Experimental results

Experiments find that Fe3HoH3.6 (R-3m, Be3Nb type) has a unit cell of a = 5.32 Å, c = 26.39 Å.
Experiments find that SrPb3 (tetragonally distorted L1_2) has a unit cell of a = 4.97 Å, c = 5.04 Å.
Experiment gives EuOI (P4/nmm, PbFCl type) a unit cell of a = 3.99 Å, c = 9.19 Å.
Experiment gives FeBr2 (P-3m1, CdI2 type) a unit cell of a = 3.75 Å.
Experiments find that KBiS2 (Fm-3m, disordered NaCl type) has a unit cell of a = 6.04 Å.
Experiments find that Mo3Si (Pm-3n, Cr3Si type, annealed) has a unit cell of a = 4.89 Å.
Experiments find that Cs2S5(H2O) (triclinic) has a unit cell of a = 6.91 Å, b = 7.81 Å, c = 10.14 Å.
Experiments find that Al(OH)3 (gibbsite, monoclinic) has a unit cell of a = 9.72 Å, b = 5.07 Å, c = 8.64 Å.
Experiment gives Fe2N (hcp) a unit cell of a = 2.77 Å, c = 4.42 Å.
Experiment gives AlP (300 K) a unit cell of a = 5.47 Å.
Experiment gives Cu11GeAsFe4S16 (P-42m, renierite) a unit cell of a = 10.62 Å, c = 10.55 Å.
Experiments find that TbH3 has a unit cell of a = 3.7 Å, c = 6.66 Å.
Experiment gives SnI4 (Pa-3, cubic, SnI4 type) a unit cell of a = 12.27 Å.
Experiment gives AgSbS2 (α, monoclinic, low-temperature phase, below 380 C) a unit cell of a = 13.23 Å, b = 4.41 Å, c = 12.88 Å.
Experiment gives LaO0.86F0.14FeAs (P4/nmm, nominal F content, 120 K) a unit cell of a = 4.02 Å, c = 8.67 Å.
Experiment gives PrAu0.5Ga3.5 (I4/mmm, Al4Ba type) a unit cell of a = 4.34 Å, c = 10.38 Å.